Measured properties

compound, source, vacancy formation energy [eV]
Ge (for Ge), experimental, 2.2
Al (for Al), experimental, 0.66
Al, experimental, 0.6
Cu3Au (disordered alloy), experimental, 1.05